Reported measurements

## Sr(NO3)2 (cubic)
Measured results
melting point: 645 °C

## MnTe
Measured results
melting point: 1150 °C

## Al (fcc)
Measured results
melting point: 660.37 °C

## KF(H2O)4 (congruent)
Measured results
melting point: 18.5 °C

## Ta (bcc)
Measured results
melting point: 2990 °C

## Y6Fe23 (congruent)
Measured results
melting point: 1300 °C

## S2Cl2
Measured results
melting point: -82 °C

## HfC
Measured results
melting point: 3880 °C

## K2CrO4
Measured results
melting point: 976 °C

## NbCl5
Measured results
melting point: 209 °C

## Bi12SiO20 (I23, cubic)
Measured results
melting point: 900 °C

## GeH3SiH3
Measured results
melting point: -119.7 °C